Experimental results

Experiment gives Ta2O5 (298 K) a heat capacity of 134.9 J/(mol K).

Experiment gives CaSO3(H2O)0.5 (298 K) a heat capacity of 112.4 J/(mol K).